{"formula": "YBa1.93Sr0.07Cu3O6.92", "source": "measured", "superconducting temperature [K]": 91}
{"formula": "Ag5Pb2O6 (diamagnetic transition, possible superconductivity)", "source": "measured", "superconducting temperature [K]": 0.048}
{"formula": "Ta", "source": "measured", "superconducting temperature [K]": 4.38}
{"formula": "TaSe3", "source": "measured", "superconducting temperature [K]": 2.1}
{"formula": "Br3Mo6Se5 (hP15 (Mo6PbS8 type))", "source": "measured", "superconducting temperature [K]": 7.1}
{"formula": "YRu2 (P63/mmc, C14)", "source": "measured", "superconducting temperature [K]": 2.4}
{"formula": "Mo3P (D0_e)", "source": "measured", "superconducting temperature [K]": 5.31}
{"formula": "V3Si (Pm-3n, A15, crystal without tetragonal distortion down to 1.9 K)", "source": "measured", "superconducting temperature [K]": 17}
{"formula": "Nb0.50V0.50N0.85 (Fm-3m, B1 (NaCl), onset; metal ratio nominal, N and C contents analysed)", "source": "measured", "superconducting temperature [K]": 3.8}
{"formula": "Nb3Ir", "source": "measured", "superconducting temperature [K]": 1.76}
{"formula": "Tl2Ba2CuO6 (Tl-2201, highest reported, optimized doping, nominal oxygen content)", "source": "measured", "superconducting temperature [K]": 90}
{"formula": "YBa2Cu3O6.95 (Ortho-I, maximum versus oxygen content)", "source": "measured", "superconducting temperature [K]": 93}
{"formula": "Cu40Sn60 (amorphous, metallic glass)", "source": "measured", "superconducting temperature [K]": 4.5}
{"formula": "LaAl2 (Fd-3m, MgCu2 type)", "source": "measured", "superconducting temperature [K]": 3.28}
{"formula": "HgBa2Ca4Cu5O12 (Hg-1245, nominal oxygen content, excess oxygen unspecified; optimally doped outer planes)", "source": "measured", "superconducting temperature [K]": 108}
{"formula": "Mo (crystalline bulk element, uncharged)", "source": "measured", "superconducting temperature [K]": 0.92}
{"formula": "Sn (white tin)", "source": "measured", "superconducting temperature [K]": 3.74}
{"formula": "YBa2Cu3O6.99 (twinned crystal)", "source": "measured", "superconducting temperature [K]": 93.3}
{"formula": "Nb5SiB2 (I4/mcm, Mo5SiB2 type (T2 phase))", "source": "measured", "superconducting temperature [K]": 7}
{"formula": "Nb3Sn (film, coevaporated film on sapphire, sample #2)", "source": "measured", "superconducting temperature [K]": 17.9}
{"formula": "(V0.988Mo0.012)3Si (Pm-3n, Cr3Si type)", "source": "measured", "superconducting temperature [K]": 14}
{"formula": "YB6 (cubic)", "source": "measured", "superconducting temperature [K]": 7.5}
{"formula": "KFe2As2 (approximate)", "source": "measured", "superconducting temperature [K]": 3}
{"formula": "Bi2Sr2CaCu2O8 (Bi-2212, approximate, transition midpoint, annealed at 745 C in 0.04 mbar O2)", "source": "measured", "superconducting temperature [K]": 47}